In the laboratory, LiTaO3 (trigonal, constant electric field) shows an elastic constant C14 of -11 GPa. According to lab measurements, LiNbO3 (constant field) has an elastic constant C14 of 9 GPa. In the laboratory, HgS (cinnabar) shows an elastic constant C14 of 11.3 GPa. According to lab measurements, SiO2 (alpha quartz, sign depends on axis convention) has an elastic constant C14 of 18.25 GPa.